Experimental results

Measurements on CdO (cubic, 298 K) yield a formation enthalpy of -258 kJ/mol.
Measurements on Pt0.7Ni0.3 (solid solution, from solid Pt and Ni, 298 K) yield a formation enthalpy of -7.238 kJ/mol.
Measurements on NH4HCO3 (298 K) yield a formation enthalpy of -849 kJ/mol.
By experiment, one obtains for K2SiF6 (298 K) a formation enthalpy of -2956 kJ/mol.
By experiment, one obtains for CrSi (cubic, 298 K) a formation enthalpy of -54.8 kJ/mol.
By experiment, one obtains for PbO2 (298 K) a formation enthalpy of -274 kJ/mol.
Measurements on BaCO3 (witherite, 298 K) yield a formation enthalpy of -1210.8 kJ/mol.
Measurements on MgCl2 (R-3m, CdCl2 type, 298 K) yield a formation enthalpy of -640 kJ/mol.